Values from experiment

By experiment, one obtains for Cu6As (P63/mmc, at 640 nm, algodonite) a reflectance of 66.8 %.
Measurements on Fe3O4 (at 600 nm, magnetite, mean of many measurements on natural ore, in air, unpolarised) yield a reflectance of 19.9 %.
By experiment, one obtains for Fe3O4 (Fd-3m, magnetite, inverse spinel, visible light, polished section) a reflectance of 21 %.
By experiment, one obtains for Ti (film, at 9900 nm, vapour-deposited on aluminium foil, 80-100 nm thick, read from smooth curve, 298 K) a reflectance of 92.2 %.